{"formula": "V (298 K)", "source": "measured", "resistivity [μΩ cm]": 22.9}
{"formula": "Na (293 K)", "source": "measured", "resistivity [μΩ cm]": 4.4}
{"formula": "Al (99% purity)", "source": "measured", "resistivity [μΩ cm]": 2.65}
{"formula": "TaN (approximate value)", "source": "measured", "resistivity [μΩ cm]": 200}
{"formula": "Cu (273 K)", "source": "measured", "resistivity [μΩ cm]": 1.58}
{"formula": "Ba (Im-3m, BCC, 298 K)", "source": "measured", "resistivity [μΩ cm]": 35}
{"formula": "Li (293 K)", "source": "measured", "resistivity [μΩ cm]": 8.54}
{"formula": "Al (residual resistivity subtracted, 200 K)", "source": "measured", "resistivity [μΩ cm]": 1.7}
{"formula": "Cu (400 K)", "source": "measured", "resistivity [μΩ cm]": 2.402}
{"formula": "Pu (α, approximate maximum of resistivity, 100 K)", "source": "measured", "resistivity [μΩ cm]": 157}
{"formula": "Ta (1073 K)", "source": "measured", "resistivity [μΩ cm]": 48}
{"formula": "Ir (residual resistivity subtracted, 295 K)", "source": "measured", "resistivity [μΩ cm]": 5.1}